As measured, TeF6 (under pressure, sublimes at 1 atm) is found to have a melting point of 235.4 K.
As measured, LiBF4 is found to have a melting point of 577 K.
As measured, Ni is found to have a melting point of 1730 K.
As measured, Na2B4O7 (triclinic) is found to have a melting point of 1014 K.
As measured, Fe (bcc) is found to have a melting point of 1812 K.
As measured, Ni3S2 (β) is found to have a melting point of 1063 K.
MgBr2 was studied experimentally, and its melting point equals 970 K.
As measured, FeBr2 is found to have a melting point of 946 K.
As measured, Cu2GeS3 (high-temperature form) is found to have a melting point of 1210 K.
CaAl2Si2O8 (anorthite) was studied experimentally, and its melting point equals 1830 K.
As measured, Rh (approximate) is found to have a melting point of 2238 K.
As measured, Se (I) is found to have a melting point of 494 K.
Li(NH3)4 was studied experimentally, and its melting point equals 88.79 K.
W (bcc) was studied experimentally, and its melting point equals 3680 K.
As measured, Sc is found to have a melting point of 1810 K.
Ga2Te5 (incongruent) was studied experimentally, and its melting point equals 755 K.